Experimental results

Q: What superconducting temperature has been measured for YBa2Cu3O7 (orthorhombic 123, oxygen content 7-delta)?
A: 93 K.

Task: give the experimental result for Hg0.698Tl0.302.
Answer: superconducting temperature 3.888 K

Task: give the experimental result for C (film, diamond, heavily boron-doped nanocrystalline film, B/C 12800 ppm in growth gas, not pure diamond).
Answer: superconducting temperature 4.2 K

Task: give the experimental result for Nb60Ni40 (amorphous).
Answer: superconducting temperature 1.5 K

Q: What superconducting temperature has been measured for Ba8Si23Ge23 (Pm-3n, type I clathrate)?
A: 2 K.

Task: give the experimental result for KHgC8 (some samples lower unless hydrogenated).
Answer: superconducting temperature 1.9 K

Task: give the experimental result for Zr.
Answer: superconducting temperature 0.6 K

Q: What superconducting temperature has been measured for Tl2Ba2CuO6 (polycrystal, 2201, excess oxygen, strongly affects value)?
A: 16 K.

Q: What superconducting temperature has been measured for GdBa2Cu3O7 (onset; nominal O7)?
A: 94 K.

Task: give the experimental result for Ta3Pb.
Answer: superconducting temperature 17 K

Task: give the experimental result for Zr (ω).
Answer: superconducting temperature 0.65 K

Q: What superconducting temperature has been measured for Nb0.50V0.50N0.85 (Fm-3m, B1 (NaCl), onset; metal ratio nominal, N and C contents analysed)?
A: 3.8 K.

Task: give the experimental result for La1.85Ba0.15CuO4 (approximate, slightly oxygen-deficient).
Answer: superconducting temperature 30 K

Q: What superconducting temperature has been measured for Ta (mean free path 1000 nm)?
A: 4.38 K.

Q: What superconducting temperature has been measured for NbTaTiZrGeV?
A: 8.4 K.

Task: give the experimental result for Nb3Sn (Pm-3n, film, A15, onset (1% of transition), 99% at 16.4 K, layer formed by Nb-Sn diffusion at 650 C).
Answer: superconducting temperature 16.9 K

Task: give the experimental result for Al5Nb44V5Zr31Ti15 (Im-3m, polycrystal, bcc, arc-melted, nominal composition).
Answer: superconducting temperature 6.98 K

Q: What superconducting temperature has been measured for MoRe3?
A: 10 K.

Task: give the experimental result for BaPb0.7Bi0.3O3 (perovskite-type).
Answer: superconducting temperature 13 K

Task: give the experimental result for Nb3Bi (Pm-3n, A15, prepared at high pressure and temperature).
Answer: superconducting temperature 3.05 K

Task: give the experimental result for Tl2Ba2CaCu2O8 (optimal stoichiometry).
Answer: superconducting temperature 110 K

Q: What superconducting temperature has been measured for Tl2Ba2Ca2Cu3O10 (tetragonal, 2223)?
A: 125 K.

Task: give the experimental result for La2.75Ba3.25Cu6O14 (onset, approximate).
Answer: superconducting temperature 55 K

Q: What superconducting temperature has been measured for Sr3Cu2O5 (excess oxygen, O5+delta)?
A: 100 K.

Task: give the experimental result for Zr (crystalline bulk element, uncharged).
Answer: superconducting temperature 0.61 K

Q: What superconducting temperature has been measured for La1.85Ba0.15CuO4 (approximate)?
A: 35 K.

Task: give the experimental result for NbC (Fm-3m, B1).
Answer: superconducting temperature 11.1 K

Q: What superconducting temperature has been measured for Nb3Sn (fast-neutron irradiated 4x10^20 cm^-2, annealed 650 C)?
A: 11.35 K.

Q: What superconducting temperature has been measured for CNb (Fm-3m, B1)?
A: 11.5 K.

Task: give the experimental result for HgBa2Ca2Cu3O8.
Answer: superconducting temperature 131 K

Task: give the experimental result for Zr3RhH5.5 (amorphous, made by hydriding liquid-quenched amorphous Zr3Rh).
Answer: superconducting temperature 1.21 K

Task: give the experimental result for Nb5Ga3.
Answer: superconducting temperature 1.35 K